Ba0.9Sr0.1Mn0.7Cu0.3O3 (Cu 2p3/2, deconvoluted Cu(II) weak-interaction component, nominal composition, for Cu) by measurement -> core-level binding energy 935.2 eV
Ni (film, 2p1/2, brush-plated, for Ni) by measurement -> core-level binding energy 869.14 eV